formula & method & unit cell \\
\hline
Mg12NdY (β′, base-centred orthorhombic, precipitate in Mg alloy) & experiment & a = 6.4 Å, b = 22.23 Å, c = 5.21 Å \\
Ag14P14Pt72 (P4/mmm, powder, TlAsPd5 type) & experiment & a = 3.93 Å, c = 7.01 Å \\
CuGe2P3 (298 K) & experiment & a = 5.38 Å \\
CeRh (CrB type) & experiment & b = 10.97 Å \\